As measured, Cu0.755Zn0.245 (fcc) is found to have a density of 8.5 g/cm³.
As measured, Pb5Ge3O11 (trigonal, bulk density) is found to have a density of 7.4 g/cm³.
Cs2V5O13 (I4mm, tetragonal) was studied experimentally, and its density equals 3.4 g/cm³.
Ru2Si (Pnma, orthorhombic) was studied experimentally, and its density equals 9.8 g/cm³.